Reported measurements

compound	density (measured) [g/cm³]
BaZrSi3O9 (P-6c2, bazirite, natural mineral)	3.82
ZnCl2 (amorphous)	2.71
Si3N4 (whisker)	3.1
Al2O3 (printed as specific gravity)	3.97
GdB12 (cubic)	4.475
Bi4Si3O12 (eulytite, specific gravity, 298 K)	6.6
B29N (tetragonal, I-tetragonal boron type)	2.452
Sr3Al12Nd10Si18O18N36 (cubic, calculated from lattice parameter)	4.666
Mg2SiO4 (Fd-3m, spinel, 298 K)	3.56
MnO2 (P42/mnm, pyrolusite, from specific gravity)	5.06
Se (gray hexagonal, 293 K)	4.81
Se (monoclinic, red)	4.47
LiYF4	3.99
MnS (298 K)	4.05
Cu2ZnGeSe4 (I-42m, stannite, 300 K)	5.549
C (Fd-3m, diamond, natural isotopic composition)	3.5153
KIO4	3.6
Mg1.6Fe0.4SiO4 (Pnma, olivine)	3.43
LuN (cubic, theoretical density)	11.59
Cu0.829Zn0.171 (300 K)	8.764
Ge (cubic, specific gravity 20/20 °C, 293 K)	5.35
MnSiN2 (Pna21, β-NaFeO2 type, directly measured, not X-ray)	4.22
Ag8SiTe6 (γ, cubic, calculated from lattice parameter, 298 K)	7.192
MnSi2 (286 K)	5.24
La0.8Pb0.2Fe0.5Ti0.5O3 (powder, orthorhombic perovskite, X-ray density)	6.91
Pm (298 K)	7.26
OsSbSe (P21/c, arsenopyrite type, 298 K)	10.89
CsFe(SO4)2(H2O)12 (293 K)	2.061
Mn3Al10	3.708
Cu (oxygen-free copper)	8.92
Mn1.08Bi (quenched high-temperature phase (QHTP), metastable quenched phase)	9.145
CaAl2Si2O8 (anorthite, from specific gravity)	2.7